Experimental results

Task: give the experimental result for ZnO (film, MBE film on sapphire, with Ag).
Answer: Schottky barrier for electrons 0.74 eV

Q: What Schottky barrier for electrons has been measured for Si ((111) face, Si(111)(7x7)-Pb interface structure, with Pb)?
A: 0.7 eV.

Q: What Schottky barrier for electrons has been measured for ZnO ((0001) face, organic clean, air exposed; ideality factor 1.0, with Ru)?
A: 0.92 eV.

Task: give the experimental result for CdS (vacuum-cleaved surface, with Pt, 298 K).
Answer: Schottky barrier for electrons 0.85 eV

Q: What Schottky barrier for electrons has been measured for CdS (n-type, highest reported value, with Ti, 300 K)?
A: 0.84 eV.

Task: give the experimental result for GaAs ((110) face, n-type, clean UHV-cleaved surface, after 430 C anneal, with Au, C-V).
Answer: Schottky barrier for electrons 0.88 eV

Q: What Schottky barrier for electrons has been measured for SiC (F-43m, film, (100) face, 3C, grown on Si, with Au)?
A: 1.1 eV.

Task: give the experimental result for HgI2 (semitransparent Pd contact on detector, with Pd).
Answer: Schottky barrier for electrons 1.1 eV

Q: What Schottky barrier for electrons has been measured for Si (lightly doped n-type, with Y)?
A: 0.38 eV.

Task: give the experimental result for SiC (P63mc, film, 6H, n-type (N-doped), Si face, average over donor concentrations, with Au).
Answer: Schottky barrier for electrons 1.6 eV

Q: What Schottky barrier for electrons has been measured for GaAs ((110) face, n-type, clean surface, with Cu)?
A: 0.87 eV.

Task: give the experimental result for SiO2 (amorphous, film, metal Fermi level to SiO2 conduction band edge, with Ag).
Answer: Schottky barrier for electrons 4.2 eV

Task: give the experimental result for Si (n-type Si, with GdSi2).
Answer: Schottky barrier for electrons 0.37 eV

Q: What Schottky barrier for electrons has been measured for SiC (P63mc, (0001) face, 6H, with Cs)?
A: 0.57 eV.

Task: give the experimental result for GaAs (Pt/W bilayer contact, unreacted, up to 500 C, approximate, with W).
Answer: Schottky barrier for electrons 0.7 eV

Task: give the experimental result for SiC (P63mc, (0001) face, 4H, as deposited, with Ti0.58W0.42).
Answer: Schottky barrier for electrons 1.2 eV